Measured properties

Researchers measured NdMnO3 (approximate, from linear high-temperature 1/chi) and found that its Curie-Weiss temperature is 30 K.
When CeRhSi3 (I4mm, BaNiSn3 type, Curie-Weiss fit above about 150 K, along a) is measured, the Curie-Weiss temperature is -112 K.